Measured properties

Experiment gives Y (α, along a, 298 K) a resistivity of 72.5 μΩ cm.
Experiment gives Be (293 K) a resistivity of 3.3 μΩ cm.
Experiment gives Cu (oxygen-free high-conductivity, annealed, 300 K) a resistivity of 1.72 μΩ cm.
Experiment gives Bi (solid at melting point, 544 K) a resistivity of 275 μΩ cm.